Task: give the experimental result for Fe67Co18B14Si1 (amorphous).
Answer: Curie temperature 415 °C

Q: What Curie temperature has been measured for Fe0.56Ni0.44 (45% Ni permalloy, taken as weight percent)?
A: 440 °C.

Q: What Curie temperature has been measured for Fe0.512Ni0.488 (composition converted from nominal wt% Ni)?
A: 500 °C.

Q: What Curie temperature has been measured for Fe82Si8B10 (amorphous)?
A: 410 °C.

Q: What Curie temperature has been measured for BaCo2Fe15.4Ga0.6O27 (P63/mmc, W-type hexagonal ferrite)?
A: 451 °C.

Q: What Curie temperature has been measured for Cu0.85Fe2.15O4 (spinel)?
A: 460 °C.

Task: give the experimental result for Fe0.942Si0.058 (silicon steel, 3 wt% Si).
Answer: Curie temperature 750 °C

Task: give the experimental result for MnBi (P63/mmc, NiAs type).
Answer: Curie temperature 343 °C

Q: What Curie temperature has been measured for Mn0.62Zn0.38Fe2O4 (ceramic, spinel)?
A: 150 °C.

Q: What Curie temperature has been measured for Co0.9Zn0.1Fe2O4?
A: 460 °C.

Q: What Curie temperature has been measured for Fe3C (Pnma, cementite)?
A: 215 °C.

Q: What Curie temperature has been measured for Fe0.468Ni0.312Si0.08B0.14 (amorphous)?
A: 400 °C.

Task: give the experimental result for Fe83B17 (amorphous, approximate).
Answer: Curie temperature 320 °C

Task: give the experimental result for Ni0.799Fe0.170Mo0.031 (79 wt% Ni, 5 wt% Mo supermalloy).
Answer: Curie temperature 400 °C

Q: What Curie temperature has been measured for Mn0.5Zn0.5Fe2O4?
A: 96 °C.

Q: What Curie temperature has been measured for Li0.85Fe1.45Ti0.7O4 (ceramic, spinel)?
A: 318 °C.

Task: give the experimental result for Fe0.9432Si0.0568 (bcc).
Answer: Curie temperature 749.8 °C

Task: give the experimental result for Mn53.3Al45C1.7 (P4/mmm, τ, L1_0, melt-spun and annealed ribbon, minor Mn3AlC precipitates).
Answer: Curie temperature 268 °C

Task: give the experimental result for Ni (99% purity).
Answer: Curie temperature 358 °C

Task: give the experimental result for Mn0.914Fe2.086O4 (spinel).
Answer: Curie temperature 296 °C

Q: What Curie temperature has been measured for Ni0.678Cu0.322?
A: 0 °C.

Q: What Curie temperature has been measured for Fe0.5Co0.5 (nominal 50% Co)?
A: 950 °C.

Q: What Curie temperature has been measured for Fe3O4 (magnetite, ferromagnetic Curie point)?
A: 575 °C.

Task: give the experimental result for MnAs.
Answer: Curie temperature 40 °C